Experimental results

When CoFe0.6Ga1.4O4 (spinel, quenched) is measured, the saturation moment per atom is 0.286 μB.
Researchers measured Ni (Fm-3m, fcc, ground state) and found that its saturation moment per atom is 0.615 μB.
Researchers measured La0.1Ca0.9MnO3 (weak ferromagnetism, canted antiferromagnet, 5 K) and found that its saturation moment per atom is 0.11 μB.
When Ni0.374Zn0.626Fe1.872Al0.128O4 (Fd-3m, ceramic, spinel, from magnetisation near 5 kOe) is measured, the saturation moment per atom is 0.263 μB.
Researchers measured Co (film, bcc, metastable epitaxial phase) and found that its saturation moment per atom is 1.53 μB.
Researchers measured Fe5B2P (tetragonal, extrapolated to 0 K, 0 K) and found that its saturation moment per atom is 1.08 μB.
When MnNi3 (Pm-3m, Cu3Au type (L1_2)) is measured, the saturation moment per atom is 1.02 μB.
Researchers measured GdFe2 (Fd-3m, C15) and found that its saturation moment per atom is 1.27 μB.